Values from experiment

## CePO4 (P21/c, monazite)
Experimental results
density: 5.22 g/cm³

## Cu (polycrystal, commercial wire, softened by heating to redness and quenching in water)
Experimental results
density: 8.91 g/cm³

## MoO2 (rutile-type)
Experimental results
density: 6.47 g/cm³

## Na7Am6F31 (R-3)
Experimental results
density: 6.23 g/cm³

## Al3(PO4)2(OH)3(H2O)5 (wavellite, specific gravity)
Experimental results
density: 2.33 g/cm³

## NbC
Experimental results
density: 7.85 g/cm³

## AlB10 (orthorhombic)
Experimental results
density: 2.54 g/cm³

## NbBe12 (polycrystal, pressed sample, 100% dense)
Experimental results
density: 2.91 g/cm³

## Bi (R-3m, A7)
Experimental results
density: 9.785 g/cm³

## ZnFe2O4 (franklinite)
Experimental results
density: 5.2 g/cm³

## H2O (ice I, 173 K)
Experimental results
density: 0.9292 g/cm³

## NaCl
Experimental results
density: 2.17 g/cm³

## ZnO (film)
Experimental results
density: 5.65 g/cm³

## ScB2 (hexagonal)
Experimental results
density: 3.67 g/cm³

## Al2Si4O10(OH)2 (P-1, pyrophyllite)
Experimental results
density: 2.814 g/cm³

## CaAl2Si2O8 (anorthite (triclinic, ordered), mineral, under 10% albite, 293 K)
Experimental results
density: 2.77 g/cm³

## U
Experimental results
density: 19.05 g/cm³

## Ca2Mn(PO4)2(H2O)2 (P-1, fairfieldite, calculated from X-ray cell)
Experimental results
density: 3.095 g/cm³

## KCl
Experimental results
density: 1.98 g/cm³

## WO2
Experimental results
density: 10.8 g/cm³

## WS2 (given as specific gravity)
Experimental results
density: 7.5 g/cm³

## NbN (ε)
Experimental results
density: 8.305 g/cm³

## Be3Al2(SiO3)6 (P6/mcc, beryl, natural emerald, Cr-bearing)
Experimental results
density: 2.71 g/cm³

## Fe3C (Pnma, powder, cementite, 300 K)
Experimental results
density: 7.7 g/cm³

## Pu (β, monoclinic)
Experimental results
density: 17.7 g/cm³

## Pt0.848Ir0.152
Experimental results
density: 21.59 g/cm³

## Bi0.85Nd0.15FeO3 (ceramic, X-ray density, nominal composition, minor impurity phases present)
Experimental results
density: 8.19 g/cm³

## Al3(PO4)(OH)6(H2O)6 (evansite, natural, yellow, 1.92 wt% Fe2O3)
Experimental results
density: 1.937 g/cm³

## CrSi
Experimental results
density: 5.43 g/cm³

## NaAl3(PO4)2F2(OH)2(H2O)2 (fluorowardite, tetragonal, calculated from X-ray cell)
Experimental results
density: 2.76 g/cm³

## Li4SiO4
Experimental results
density: 2.4 g/cm³

## PbF2
Experimental results
density: 7.74 g/cm³